Reported measurements

composition, source, monoclinic angle β [°]
"CsCrF4(H2O)2 (I2/a setting, 298 K)", experimental, 104
Al(OH)3 (bayerite), experimental, 90